Reported measurements

TiH2 (298 K) | experimental | formation enthalpy -34.5 kcal/mol
TiO2 (P42/mnm, rutile) | experimental | formation enthalpy -225.7 kcal/mol
RuO2 (298 K) | experimental | formation enthalpy -72.8 kcal/mol
TcO2 (298 K) | experimental | formation enthalpy -103.7 kcal/mol